Experimental results

## Mg70Ni15Nd15 (amorphous)
Experimental results
Young's modulus: 51 GPa

## MgO (from single-crystal elastic compliances, along [100], 298 K)
Experimental results
Young's modulus: 250 GPa

## C (Fd-3m, ceramic, diamond, sintered)
Experimental results
Young's modulus: 900 GPa

## VC
Experimental results
Young's modulus: 430 GPa

## InAs (F-43m, zincblende, on (111) plane, along in (111) plane)
Experimental results
Young's modulus: 79 GPa

## Al2O3 (sapphire, monocrystal fibre, tensile along fibre axis)
Experimental results
Young's modulus: 470 GPa

## SiC (film, polished, 20 nm indentation depth)
Experimental results
Young's modulus: 395 GPa

## Ni (whisker, along its axis)
Experimental results
Young's modulus: 217 GPa